TiB2 (16.5 and 90 deg to growth axis, 1.5 cm crystal, 298 K) was studied experimentally, and its resistivity equals 6.7 μΩ cm.
As measured, Mo0.969Nb0.031 (3 wt% Nb, 293 K) is found to have a resistivity of 6.6 μΩ cm.
Hf (P63/mmc, hcp) was studied experimentally, and its resistivity equals 30.6 μΩ cm.
Fe (electrolytic iron) was studied experimentally, and its resistivity equals 9.97 μΩ cm.
As measured, Fe (99.98% purity, 293 K) is found to have a resistivity of 10 μΩ cm.
As measured, Na1.5Co2O4 (ceramic, in-plane of partly textured ceramic, 95.5% dense, 298 K) is found to have a resistivity of 2400 μΩ cm.
Al (polycrystal, EC-0 conductor grade, annealed) was studied experimentally, and its resistivity equals 2.8 μΩ cm.
As measured, Pt0.566Cu0.434 (Pt-20 wt% Cu) is found to have a resistivity of 82.5 μΩ cm.